| formula | unit cell, measured |
|---|---|
| Mn0.5Co0.5P2 (loellingite, structure assignment uncertain, 298 K) | a = 4.996 Å, b = 5.685 Å, c = 2.745 Å |
| Fe2O3 (R-3c, powder, haematite (α)) | a = 5.032 Å, c = 13.737 Å |
| CoMgSnO4 (Fd-3m, spinel) | a = 8.59 Å |
| CaGeO3 (GdFeO3-type orthorhombic perovskite, 298 K) | a = 5.261 Å, b = 5.269 Å, c = 7.445 Å |
| Pb21Sb23S55Cl (dadsonite) | a = 19.05 Å, b = 4.11 Å, c = 17.33 Å |
| Ba6Co5BrO14 (R-3m, 18R) | a = 5.658 Å, c = 43.166 Å |
| TlGdTe2 (monoclinic) | a = 7.94 Å, b = 17.64 Å, c = 4.34 Å |
| La4Ge3Se10S2 (rhombohedral) | a = 20.072 Å, c = 8.346 Å |
| V2O5 (shcherbinaite) | a = 4.35 Å, b = 11.53 Å, c = 3.57 Å |
| TbNi3.1Ga1.9 (HoNi2.6Ga2.4 type) | a = 8.7 Å, c = 4.13 Å |
| TlTbS2 (monoclinic, unique axis c) | a = 7.09 Å, b = 15.89 Å, c = 4.07 Å |
| Nd2Pb3Sn3S12 (orthorhombic) | a = 3.936 Å, b = 20.049 Å, c = 11.68 Å |